Reported measurements

| composition | unit cell, experimental |
|---|---|
| DyNi2Al3 (HoNi2.6Ga2.4 type) | a = 8.92 Å, c = 3.936 Å |